As measured, RhP2 (RhSb2 type) is found to have a monoclinic angle β of 112.92 °.

As measured, HNO3 (submicroscopically twinned) is found to have a monoclinic angle β of 90 °.

Mn5(PO3OH)2(PO4)2(H2O)4 (huréaulite) was studied experimentally, and its monoclinic angle β equals 96.68 °.

As measured, Ti3O5 (α', 298 K) is found to have a monoclinic angle β of 138.15 °.

Ca2Mg5Si8O22(OH)2 (tremolite (clinoamphibole)) was studied experimentally, and its monoclinic angle β equals 105 °.

Ag2Mn2Fe(VO4)3 (alluaudite type) was studied experimentally, and its monoclinic angle β equals 111.61 °.

SrNb2O6 (powder) was studied experimentally, and its monoclinic angle β equals 90.37 °.

CaTiSiO5 (powder, sphene (titanite), natural crystal) was studied experimentally, and its monoclinic angle β equals 120 °.

As measured, VS4 (patronite) is found to have a monoclinic angle β of 100.8 °.

PdP2 (PdP2 type) was studied experimentally, and its monoclinic angle β equals 111.8 °.

NaInBP2O7(OH)3 (monoclinic) was studied experimentally, and its monoclinic angle β equals 115.95 °.

NiP2 (PdP2 type, 298 K) was studied experimentally, and its monoclinic angle β equals 126.22 °.

Fe7S8 (pyrrhotite 4C) was studied experimentally, and its monoclinic angle β equals 90.4 °.

Mn2Al12Si7O31(OH)6 (davreuxite) was studied experimentally, and its monoclinic angle β equals 116 °.

As measured, LuCl3 (AlCl3 type, 298 K) is found to have a monoclinic angle β of 110.4 °.

Na0.4003Ca0.5997Mg0.3202Fe0.6798Si2O6 (pyroxene, synthetic) was studied experimentally, and its monoclinic angle β equals 106.19 °.